Experimental results

| compound | activation energy of diffusion [kJ/mol], experimental |
|---|---|
| MgO (for Ni, 1473 to 1573 K) | 174 |
| Fe0.815Cr0.185 (for Cr, 1173 to 1673 K) | 220 |
| Sn (for Au, along c, 403 to 503 K) | 46 |
| Zr (α, low-temperature branch, solid solution, for O, 563 to 923 K) | 184 |
| MgO (polycrystal, extremely pure (about 3 ppm impurity), intrinsic region, volume diffusion, for O, 1429 to 1786 K) | 335 |
| Ag0.9975Pb0.0025 (for Pb, 973 to 1073 K) | 158 |
| Pd (Fm-3m, fcc, for H) | 23 |
| Fe0.973Mn0.0152Si0.0119 (polycrystal, for Nb, 1354 to 1474 K) | 272 |
| Cu0.899Zn0.101 (polycrystal, for Zn, 1022 to 1252 K) | 191 |
| Fe0.9947V0.0053 (polycrystal, γ, for Fe, 1373 to 1573 K) | 288 |
| Al2O3 (for Cr) | 306 |
| InAs (for S, 900 to 1200 K) | 212 |
| Fe (Fm-3m, fcc, for C) | 148 |
| Mo0.16U0.84 (γ, chemical interdiffusion, for Mo) | 191 |
| Fe (austenite (γ, fcc), for C) | 157 |
| Fe (α, for C) | 80 |
| Ge (for N, 900 to 1200 K) | 249 |
| Ti (polycrystal, β, second term (Q2) of two-exponential fit, for Mo, 1173 to 1923 K) | 180 |
| Fe (α, interstitial, 0.02% C, for C, 297 to 347 K) | 85 |
| Al0.10Fe0.90 (polycrystal, α, paramagnetic state, for Fe, 1156 to 1450 K) | 184 |
| Al (for Cu) | 135 |
| TiAl (P4/mmm, L1_0, for Co) | 318 |
| TiTaCrZrAlRu (film, 7 nm barrier film between Cu and Si, for Cu) | 163 |
| Na0.68K0.27Ca0.05Al1.05Si2.95O8 (anorthoclase, SrAl-KSi interdiffusion, in air, for Sr, along perpendicular to (010), 998 to 1348 K) | 373 |
| Au (for Al, 773 to 1223 K) | 144 |
| SiO2 (amorphous, vitreous silica, molecular diffusion, D = D'T exp(-Q/RT), for He) | 20 |
| W (Im-3m, bcc, for W) | 641 |
| Ni49.5Al50.5 (Pm-3m, B2, for In) | 311 |
| GaAs (for Mn, 1000 to 1300 K) | 240 |
| InSb (for Zn, 620 to 770 K) | 222 |
| NaCl (for Au, 823 to 973 K) | 106 |
| Fe0.951Mn0.049 (polycrystal, for Mn, 983 to 1573 K) | 229 |